As measured, HFe(SO4)2(H2O)4 (at 589 nm, rhomboclase, least principal value) is found to have a refractive index of 1.534.
HKMg(CO3)2(H2O)4 (at 589 nm, middle principal value) was studied experimentally, and its refractive index equals 1.51.
ZnAl2O4 (at 589 nm, gahnite, natural mineral) was studied experimentally, and its refractive index equals 1.79.
Y2O3 (film, at 330 nm, substrate 250 C) was studied experimentally, and its refractive index equals 1.89.
GaAs (typical value) was studied experimentally, and its refractive index equals 3.35.
CaSO4(H2O)2 (at 589 nm, gypsum, single value) was studied experimentally, and its refractive index equals 1.52.
Li2SiO3 (amorphous, at 589 nm) was studied experimentally, and its refractive index equals 1.559.
As measured, SiO2 (at 589 nm, quartz (amethyst), greatest principal value) is found to have a refractive index of 1.55.
BN (film, stoichiometric CVD film) was studied experimentally, and its refractive index equals 1.72.
As measured, NH4H2PO4 (at 1000 nm, along c) is found to have a refractive index of 1.48.
YF3 (film, at 10600 nm) was studied experimentally, and its refractive index equals 1.36.
LiNbO3 (at 325 nm, Li-rich, Li/Nb = 0.996, vapour transport equilibrated, along c, 298 K) was studied experimentally, and its refractive index equals 2.467.